Reported measurements

[measured] Fe78Si9B13 (amorphous, as-quenched, magnetically split spectrum, for Fe, 298 K): quadrupole splitting = 0.037 mm/s
[measured] Fe0.003Zn0.997 (for Fe, 4.2 to 300 K): quadrupole splitting = 0.5 mm/s
[measured] Fe(PO2F2)3 (for Fe, 123 K): quadrupole splitting = 0.36 mm/s
[measured] MgC(Ni0.9Fe0.1)3 (MgCNi3 type, for Fe, 4.2 K): quadrupole splitting = 1.08 mm/s
[measured] Fe7Si8O22(OH)2 (grunerite, Fe2+ at M(4), for Fe, 298 K): quadrupole splitting = 1.55 mm/s
[measured] FeNb0.6W0.4O4 (Fe2+ doublet, for Fe, 300 K): quadrupole splitting = 1.58 mm/s
[measured] TbMn6Sn5.4Ga0.6 (Sn-2c site, moments along c, for Sn, 12 K): quadrupole splitting = 1.23 mm/s
[measured] SrFe4Cr8O19 (2b site, paramagnetic, for Fe, 295 K): quadrupole splitting = 2.2 mm/s
[measured] FeSb2 (for Fe, 300 K): quadrupole splitting = 1.28 mm/s
[measured] FeN0.116 (martensite, Fe site, 1st neighbour of N, for Fe, 80 K): quadrupole splitting = 0.32 mm/s
[measured] SnO (film, α, annealed at 200 C, film also contains SnO2, for Sn, 295 K): quadrupole splitting = 1.34 mm/s
[measured] CaMg0.8Fe0.2Si2O6 (diopside, Fe2+, natural clinopyroxene, for Fe, 82 K): quadrupole splitting = 2.6 mm/s